- GeCl4: melting point (measured) -51.4 °C
- In2Te5 (incongruent (peritectic)): melting point (measured) 455 °C
- Fe3O4 (magnetite): melting point (measured) 1580 °C
- Ta3Si: melting point (measured) 2340 °C
- SO3 (β): melting point (measured) 32.5 °C
- Ti2Be17: melting point (measured) 1632 °C
- SrHBr (P4/nmm, PbFCl type): melting point (measured) 835 °C
- CdLa2Se4 (I-43d, Th3P4 type, congruent): melting point (measured) 1442 °C
- Pd: melting point (measured) 1550 °C
- KZnF3: melting point (measured) 870 °C
- N2H4 (solid): melting point (measured) 1.4 °C
- V3B2 (P4/mbm, U3Si2 type, approximate): melting point (measured) 1900 °C
- Mg(NO3)2(H2O)6: melting point (measured) 89.3 °C
- Ac: melting point (measured) 1100 °C
- RbBr (Fm-3m, NaCl structure): melting point (measured) 693 °C
- Ca2SiO4: melting point (measured) 2066 °C
- H2Te: melting point (measured) -48.9 °C
- HfMn2: melting point (measured) 1642 °C
- ReSi (approximate): melting point (measured) 1899 °C
- KF(H2O)4 (congruent): melting point (measured) 18.5 °C
- CeC2 (cubic, congruent): melting point (measured) 2290 °C
- LaI3 (Cmcm, PuBr3 type): melting point (measured) 778 °C
- Bi4Ge3O12: melting point (measured) 1044 °C
- CeAl4 (incongruent, peritectic decomposition): melting point (measured) 1250 °C
- LiH (Fm-3m, rock-salt, under 27 mmHg hydrogen): melting point (measured) 680 °C
- B(OH)3 (sassolite, triclinic): melting point (measured) 171 °C
- Li4SiO4: melting point (measured) 1253 °C
- YbAs4Se7 (congruent): melting point (measured) 725 °C
- CuPb3Br7: melting point (measured) 300 °C
- CCl4: melting point (measured) -22.6 °C
- PbSiO3: melting point (measured) 770 °C
- CaK2SiO4: melting point (measured) 1631 °C